Measured properties

| composition | unit cell, measured |
|---|---|
| Ca (Fm-3m, ccp, average of several determinations, 298 K) | a = 5.588 Å |
| Pr1.32Pb1.68Ge1.67Se7 (hexagonal) | a = 10.52 Å, c = 6.623 Å |